Experimental results

composition & method & density [g/cm³] \\
\hline
NbCoSb (F-43m, polycrystal, half-Heusler, from lattice constant, hot pressed at 900 C) & experiment & 8.844 \\
Sn2SI2 (α, monoclinic) & experiment & 5.08 \\